Laboratory data

formula, source, bond length [Å]
"Cs2PbI2Cl2 (I4/mmm, K2NiF4 type, for Pb-Cl, 293 K)", experimental, 2.82
"MnS (Fm-3m, rocksalt, for Mn-S)", experimental, 2.62
"UIr2 (Fd-3m, MgCu2 type (C15), for U-U, 293 K)", experimental, 3.2515
Cs2ZrF6 (for Zr-F), experimental, 2.035
"Y0.6Pr0.4Ba2Cu3O7 (orthorhombic, Y-O(2) bond, shared Y/Pr site, for Y-O)", experimental, 2.4354
"Cu2Pb5(SO4)3(CO3)(OH)6 (Pmn21, caledonite, shortest Cu-OH distance, for Cu-O)", experimental, 1.94
"Sr0.33Ca0.67Fe2As2 (I4/mmm, ThCr2Si2 type, for Fe-As, 250 K)", experimental, 2.3855
"ZrSe3 (ZrSe3 type, monoclinic, for Zr-Se)", experimental, 2.73
"Hg2(NO3)2(H2O)2 (monoclinic, for Hg-Hg)", experimental, 2.54
"CuSO4(H2O)5 (water 3, H1, for O-H)", experimental, 0.96
"Pd3Te2 (Cmcm, Rh3Te2 type, shortest distance, for Pd-Te)", experimental, 2.64
"LiBePO4(H2O) (average in BeO4 groups, for Be-O)", experimental, 1.63
"Th7S12 (P63/m, Th7S12 type, for Th-S)", experimental, 2.82
"Pb(NCS)2 (C2/c, for C-S)", experimental, 1.639
"Ca2P2O7 (P41, β, to bridging oxygen, second anion, metastable phase, for P-O, 298 K)", experimental, 1.59
"Ca0.922Ba0.300Mn0.923In1.570(PO4)3 (alluaudite type, mean of 8, partially occupied site, for Ca-O)", experimental, 2.8163
"Cs3H(SeO4)2 (high-temperature modification, mean, high-temperature modification, O coordinated by three metal atoms, not H-bonded, for Se-O)", experimental, 1.625
"Pt2Sn3 (P63/mmc, Pt2Sn3 type, for Pt-Pt)", experimental, 2.77
"Sc7I12Co (R-3, for Sc-Co)", experimental, 2.431
"K2Ba(S6O6)2 (central S-S bonds, for S-S)", experimental, 2.04
"Ca3Si2O10H6 (afwillite, Si(2)-O(5), for Si-O)", experimental, 1.6
"CaGeO3 (garnet, average, 8-coordinated Ca, for Ca-O)", experimental, 2.47
"V (for V-V, 298 K)", experimental, 2.619
"CsMnCl3(H2O)2 (Pcca, orthorhombic, Cl(II) site, for Mn-Cl)", experimental, 2.5
"Rb2NaRhF6 (Fm-3m, powder, elpasolite, for Rh-F)", experimental, 1.99
"U (Cmcm, α, orthorhombic A20, for U-U, 293 K)", experimental, 2.77
"V2O3 (undoped, for V-V, along c)", experimental, 2.697
"Ti (α, hexagonal, for Ti-Ti)", experimental, 2.9
"Nd (P63/mmc, double hcp, shorter of two near-neighbour distances, for Nd-Nd, 298 K)", experimental, 3.628
"RuAs2 (Pnnm, powder, marcasite, four of the six bonds, for Ru-As)", experimental, 2.468
"Ag3PO4 (mean Ag-O distance, for Ag-O)", experimental, 2.34
"Ca3Er3Ge2BO13 (F-43m, other of two Ge sites, for Ge-O)", experimental, 1.79